Reported measurements

[measured] (Al0.7Ga0.3)0.5In0.5P (film, with Al0.53In0.47P, (Al0.7Ga0.3)0.5In0.5P's edge is higher, 12 K): size of the valence band offset = 55 meV
[measured] Ga0.5Al0.5As (deduced from two-dimensional hole gas at modulation-doped heterojunction, with GaAs): size of the valence band offset = 210 meV
[measured] Zn0.85Cd0.15Se (type I, with Zn0.84Mn0.16Se): size of the valence band offset = 30 meV
[measured] Zn0.8Cd0.2Se (with ZnS0.08Se0.92): size of the valence band offset = 81 meV
[measured] MoSe2 (monolayer, monolayer heterobilayer, valence band edge at K, with WSe2, WSe2's edge is higher): size of the valence band offset = 300 meV